{"formula": "Dy (hexagonal, 298 K)", "source": "measured", "elastic constant C13 [GPa]": 22.33}
{"formula": "HIO3 (orthorhombic, 298 K)", "source": "measured", "elastic constant C13 [GPa]": 11.69}
{"formula": "Mg (hexagonal)", "source": "measured", "elastic constant C13 [GPa]": 20.3}
{"formula": "ZnS (P63mc, α (B4), 298 K)", "source": "measured", "elastic constant C13 [GPa]": 45.5}
{"formula": "Co (hexagonal, adiabatic, 298 K)", "source": "measured", "elastic constant C13 [GPa]": 103}
{"formula": "Al2SiO4F2 (topaz, 298 K)", "source": "measured", "elastic constant C13 [GPa]": 84}
{"formula": "ZrSiO4 (I41/amd, zircon)", "source": "measured", "elastic constant C13 [GPa]": 150.2}
{"formula": "NiZr2 (I4/mcm, CuAl2 (C16) type)", "source": "measured", "elastic constant C13 [GPa]": 85}
{"formula": "Fe2SiO4 (400 K)", "source": "measured", "elastic constant C13 [GPa]": 97.7}
{"formula": "Zn (295 K)", "source": "measured", "elastic constant C13 [GPa]": 53}
{"formula": "Mg2GeO4 (olivine, 298 K)", "source": "measured", "elastic constant C13 [GPa]": 65}
{"formula": "AlPO4 (berlinite)", "source": "measured", "elastic constant C13 [GPa]": 13.5}
{"formula": "Al2O3 (sapphire, synthetic sapphire, 293 K)", "source": "measured", "elastic constant C13 [GPa]": 110.9}
{"formula": "Al2O3 (sapphire, 298 K)", "source": "measured", "elastic constant C13 [GPa]": 114.7}
{"formula": "KH2PO4 (293 K)", "source": "measured", "elastic constant C13 [GPa]": 14.94}
{"formula": "ZnO", "source": "measured", "elastic constant C13 [GPa]": 104.2}